- CaSO4(H2O)0.5: density (experimental) 2.7 g/cm³